Experiments find that GaPO4 (low-temperature form, point group 32, 298 K) has an elastic constant C66 of 22 GPa.